Values from experiment

Measurements on I2O4 (129I, relative to ZnTe; site with coupling +1125 MHz, for I, 80 K) yield an isomer shift of 2.7 mm/s.
By experiment, one obtains for K2FeO4 (relative to 57Co in stainless steel source, for Fe, 78 K) an isomer shift of -0.69 mm/s.
By experiment, one obtains for Rb2RuCl5(NO) (centre shift relative to Ru metal, for Ru, 4.2 K) an isomer shift of -0.37 mm/s.
Measurements on NaEuF4 (powder, vs EuF3, for Eu, 298 K) yield an isomer shift of 0.17 mm/s.